Measured properties

## Ta (film, maximum reported for thin films)
Experimental results
superconducting temperature: 4.51 K

## Ga (film, formed at low temperature, structure uncertain)
Experimental results
superconducting temperature: 8.4 K

## Ca12Al14O32 (film, 1.6e+21 carriers per cm³, C12A7 electride, onset, epitaxial electride film)
Experimental results
superconducting temperature: 0.16 K

## HgBa2Ca2Cu3O8 (Hg-1223, almost optimally doped)
Experimental results
superconducting temperature: 131 K

## Bi2Sr2Ca2Cu3O10 (film, 2223, zero-resistance temperature, thin film)
Experimental results
superconducting temperature: 104 K

## KOs2O6 (zero resistance)
Experimental results
superconducting temperature: 9.6 K

## Hg0.8Cr0.2Ba2CuO4.1 (1201, midpoint, annealed in oxygen flow)
Experimental results
superconducting temperature: 57 K

## Al (approximate)
Experimental results
superconducting temperature: 1.2 K